Values from experiment

formula	optical gap (experimental) [eV]
SnO2 (film, linear extrapolation of absorption coefficient, indirect transitions neglected, optical absorption)	3.7
Ca3Al2Ge3O12 (garnet, approximate, absorption edge near 210 nm, diffuse reflectance)	6.0
ZnIn2S4 (powder, indirect, Kubelka-Munk plot, stacked nanosheets, UV-vis diffuse reflectance)	2.43
LiF (band gap or two-photon absorption threshold)	13.0
SnO2 (film, direct-allowed plot, 78 nm film on quartz, UV-VIS Tauc plot)	3.46
SbSeI (optical transmission, 300 K)	1.66
(C59N)2 (film, azafullerene dimer, approximate, EELS)	1.4
Cr2O3	3.3
Dy2O3 (Ia-3, film, C-form, fundamental absorption edge, films 60-400 nm thick, 298 K)	4.86
LaCuOSe	2.82
CdTe (film, cubic, electrodeposited, Tauc plot)	1.51
ZnO (mostly optical values, may exceed electronic gap)	3.2
AgGaGeS4 (300 K)	2.84
SnO2 (film, direct transition, undoped)	4.02
SiC (amorphous, film, hydrogenated, stoichiometric, approximate)	2.8
NaTaO3 (powder, sol-gel, heat treated at 800 °C, UV-Vis absorption edge extrapolation)	4.01